compound & method & bond length [Å] \\
\hline
MgZn2 (P63/mmc, MgZn2 type, approximate mean of 12 contacts, for Mg-Zn) & experiment & 3.04 \\
Kr (solid, for Kr-Kr) & experiment & 4 \\
Ti4O7 (P-1, room-temperature triclinic, average over Ti(1) octahedron, for Ti-O, 298 K) & experiment & 2.006 \\
Y3Fe5O12 (Ia-3d, garnet, shorter of two dodecahedral distances, for Y-O) & experiment & 2.37 \\
Zn2SiO4 (willemite, mean of SiO4 tetrahedron, for Si-O) & experiment & 1.623 \\
MgTe (for Mg-Te) & experiment & 2.75 \\
H2O (P63/mmc, ice I (hexagonal), between hydrogen-bonded molecules, for O-O, 98 K) & experiment & 2.74 \\
Fe2SiO4 (Fd-3m, spinel, for Fe-O, 965 K) & experiment & 2.168 \\
K4XeO6(H2O)9 (for Xe-O) & experiment & 1.86 \\
Al (for Al-Al) & experiment & 2.851 \\
Cs2AgAuCl6 (for Ag-Cl) & experiment & 2.36 \\
Yb (Fm-3m, fcc, for Yb-Yb, 298 K) & experiment & 3.88 \\